Reported measurements

Task: give the experimental result for Pb2Cu(PO4)(CrO4)(OH) (P21/c, vauquelinite, calculated from X-ray cell).
Answer: density 6.18 g/cm³

Q: What density has been measured for MnS (alabandite)?
A: 4 g/cm³.

Task: give the experimental result for Cu3TmSe3 (trigonal, Cu2Gd2/3Se2 type).
Answer: density 7.12 g/cm³

Task: give the experimental result for Zn3P2 (P42/nmc, tetragonal, calculated from unit cell).
Answer: density 4.54 g/cm³

Q: What density has been measured for Fe2SiO4 (Fd-3m, spinel)?
A: 4.85 g/cm³.

Q: What density has been measured for PbTe (Fm-3m, altaite, calculated from cell)?
A: 8.27 g/cm³.

Task: give the experimental result for Re (hexagonal close-packed).
Answer: density 21.04 g/cm³

Q: What density has been measured for HgO (montroydite)?
A: 11.1 g/cm³.

Q: What density has been measured for N2 (solid, 20 K)?
A: 1.03 g/cm³.

Task: give the experimental result for SiC (commercial whisker).
Answer: density 3.22 g/cm³

Task: give the experimental result for Si (diamond type).
Answer: density 2.33 g/cm³

Task: give the experimental result for Al2O3 (polycrystal, α, commercial FP fibre).
Answer: density 3.95 g/cm³